- Ti (hexagonal, 298 K): elastic constant C55 (lab-measured) 47 GPa
- LiNbO3 (298 K): elastic constant C55 (lab-measured) 60 GPa